Experimental results

formula	temperature slope of the gap (measured) [meV/K]
Hg0.638Cd0.362Te (optical absorption, 4.2 to 300 K)	0.137
NaNO2 (optical gap, same in ferroelectric and paraelectric regions)	-0.73
Ag3AsS3 (R3c, proustite, absorption edge, 77 to 300 K)	-0.348
Te (300 K)	-0.03
GaN (film, hexagonal, homoepitaxial layer, reflectance, 300 K)	-0.36
InSb (linear coefficient)	-0.28
As2Se3 (80 to 274 K)	-0.79
InSb (approximate, optical absorption edge)	-0.28
TiO2 (P42/mnm, rutile, thermal gap, high-temperature linear slope, high-temperature equilibrium conductivity)	-0.66
GaAs (direct gap, linear near room temperature)	-0.39
HgI2 (from shift of exciton lines, exciton line shift, 20 to 77 K)	-0.26
InP (direct gap E0, linear region above about 150 K, optical absorption)	-0.29
Ge (around room temperature, 300 K)	-0.37
CuInSe2	-0.2
BiOI (90 to 600 K)	-0.81
GaAs (300 K)	-0.45
Ge (linear fit to experimental gap data)	-0.39
GaN (film, excitonic gap from edge peak, linear fit, layer on 6H-SiC, photoluminescence, 77 to 900 K)	-0.56
CdTe (from shift of photoconductive peak, photoconductivity peak shift, 100 to 400 K)	-0.36
MgO	-1
CdIn2S4 (Fd-3m, spinel, indirect gap, 298 K)	-0.75
Ga0.28In0.72As0.59P0.41	-0.39
Se (amorphous, shift of the optical absorption edge, below room temperature, approximate, optical absorption)	-0.7
SnS2 (P-3m1, trigonal)	-0.86
Ag3AsS3 (proustite, absorption edge, 77 to 300 K)	-0.348
InSb (300 K)	-0.29
PbSe (optical gap)	0.4
GaSb (300 K)	-0.37
NiS2	-0.4
PbSe (rock salt)	0.4
GaAs (direct)	-0.39
AlSb (F-43m, zincblende)	-0.35